Pr7O6(BO3)(PO4)2 (monoclinic) | lab-measured | unit cell a = 6.883 Å
MnAs (MnP type (B31), Pbnm setting) | lab-measured | unit cell a = 6.39 Å
VBr2 (P-3m1, CdI2 type) | lab-measured | unit cell a = 3.768 Å, c = 6.18 Å
U (β, 993 K) | lab-measured | unit cell a = 10.759 Å, c = 5.656 Å